$E_g$(TlS2) = 1.4 eV. The band gap of KYbSiS4 is approximately 2.34 eV.